Laboratory data

| compound | saturation moment per atom [μB], lab-measured |
|---|---|
| (Fe0.8Ni0.2)4N (Pm-3m, powder, γ' perovskite-type, 80 K) | 1.39 |
| NiFeInO4 (spinel) | 0.357 |
| Mn4N0.75C0.25 (fcc) | 0.176 |
| U3Bi4 (I-43d, Th3P4 type) | 0.686 |
| Zn0.989Cu0.01Li0.001O (film, n-type, oxygen-deficient, grown at 0.04 Pa O2, approximate, per Cu, 298 K) | 0.00125 |
| CuFe2O4 (spinel, quenched) | 0.329 |